Experiment gives EuCdGeSe4 (congruent) a melting point of 882 °C. Experiments find that Si (cubic) has a melting point of 1410 °C. Experiment gives KHfF5 a melting point of 432 °C. Experiment gives Ta2C (ε-Fe3N type, approximate) a melting point of 3330 °C.